Rb (enthalpy of atomization) by measurement -> cohesive energy 81 kJ/mol
Ir (enthalpy of atomization at 298 K, 298 K) by measurement -> cohesive energy 665.3 kJ/mol
Mo (standard enthalpy of atomization) by measurement -> cohesive energy 659 kJ/mol
WO3 (enthalpy of atomisation at 298.15 K, 298.15 K) by measurement -> cohesive energy 2439.8 kJ/mol
Sr (enthalpy of sublimation at 25 C, 298 K) by measurement -> cohesive energy 177.1 kJ/mol
Ga by measurement -> cohesive energy 268.79 kJ/mol
Fe (298 K) by measurement -> cohesive energy 416.3 kJ/mol
Ag (0 K) by measurement -> cohesive energy 284 kJ/mol
Mg (enthalpy of sublimation or atomization) by measurement -> cohesive energy 150 kJ/mol
Fe (atomisation enthalpy at 298 K, from standard state, 298 K) by measurement -> cohesive energy 415.5 kJ/mol
Pu (enthalpy of formation of monatomic gas) by measurement -> cohesive energy 352 kJ/mol
Zr (P63/mmc, hcp, standard enthalpy of atomization, 298 K) by measurement -> cohesive energy 609 kJ/mol
Eu (standard enthalpy of atomization, 298 K) by measurement -> cohesive energy 175.3 kJ/mol
Ge (standard enthalpy of atomization at 298 K, 298 K) by measurement -> cohesive energy 377 kJ/mol
Ti (hexagonal, standard enthalpy of atomization at 298 K, 298 K) by measurement -> cohesive energy 469.9 kJ/mol
C (Fd-3m, diamond, enthalpy of atomization at 25 C, 298 K) by measurement -> cohesive energy 713 kJ/mol